Measured properties

composition & method & elastic constant C44 [GPa] \\
\hline
CdTe (cubic, 298 K) & experiment & 20.18 \\
Nb (Im-3m, bcc, 300 K) & experiment & 28.73 \\
TlBr0.5I0.5 (293 K) & experiment & 5.79 \\
Tl (hexagonal, adiabatic, 300 K) & experiment & 7.26 \\
Fe72.5Ga27.5 (Fm-3m, DO3) & experiment & 111 \\
CsCl (293 K) & experiment & 8 \\
ZnS (cubic) & experiment & 46.2 \\
(Fe0.36Mg0.61Ca0.02)3Al2Si3O12 (Ia-3d, garnet) & experiment & 91.6 \\
Ag (fcc, 298 K) & experiment & 43.6 \\
PbSe (cubic, 298 K) & experiment & 15.53 \\
Cs (0 K) & experiment & 1.59 \\
ZrC (cubic, 298 K) & experiment & 159.3 \\